Laboratory data

According to lab measurements, FeS2 has a pressure derivative of the bulk modulus of 5.7.

According to lab measurements, Li (isothermal) has a pressure derivative of the bulk modulus of 3.5.